PrCs(PO3)4 (type VI) | experimental | unit cell a = 7.159 Å, b = 9.19 Å, c = 8.809 Å
KAl2(H2P3O10)(P4O12) | experimental | unit cell a = 11.864 Å, b = 8.332 Å, c = 17.317 Å
CrCo (P42/mnm, D8b (sigma)) | experimental | unit cell a = 8.84 Å, c = 4.6 Å
CdGd2S4 (I-43d, Th3P4 type) | experimental | unit cell a = 8.6 Å
Pb5(AsO3)3Cl (finnemanite) | experimental | unit cell a = 10.23 Å, c = 6.989 Å
MnMoO4 (α) | experimental | unit cell b = 9.516 Å
PbO2 (α-PbO2) | experimental | unit cell a = 4.965 Å, b = 5.947 Å, c = 5.466 Å
CaI2 (P-3m1, CdI2 type) | experimental | unit cell a = 4.502 Å